Values from experiment

## MgCl2(H2O)4 (298 K)
Experimental results
heat capacity: 58 cal/(mol K)

## TiO2 (298 K)
Experimental results
heat capacity: 14 cal/(mol K)

## Gd (in region of a transition or heat effect, 298.15 K)
Experimental results
heat capacity: 8.9 cal/(mol K)

## Pu (α, 298 K)
Experimental results
heat capacity: 7.6 cal/(mol K)

## AlH3 (hexagonal, 298.15 K)
Experimental results
heat capacity: 9.6 cal/(mol K)

## Sm (rhombohedral)
Experimental results
heat capacity: 7 cal/(mol K)

## Tc
Experimental results
heat capacity: 5.8 cal/(mol K)

## Nb5Si3 (298 K)
Experimental results
heat capacity: 43 cal/(mol K)